| compound | density [g/cm³], measured |
|---|---|
| Sr2ZnSn2OS6 (tetragonal, calculated from X-ray cell) | 3.9 |